formula & method & Schottky barrier for electrons [eV] \\
\hline
Si (n-type, with CoSi2, 300 K) & experiment & 0.64 \\
Si ((111) face, clean cleaved surface, with Pb) & experiment & 0.61 \\
Si (n-type, highest reported value, with YSi2) & experiment & 0.39 \\
ZnO ((0001) face, remote oxygen plasma, vacuum unbroken, with Pd) & experiment & 0.73 \\
Ge (n-type; average where reported values spread, with In, 300 K) & experiment & 0.64 \\
GaAs0.67P0.33 ((001) face, n-type, laterally homogeneous, image-force lowering not corrected, with Au) & experiment & 1.16 \\
HfO2 (film, passive film grown on the metal, in electrolyte, with Hf) & experiment & 2.15 \\
TiO2 (film, approximate, after annealing in air at 250 C, with Pt) & experiment & 0.9 \\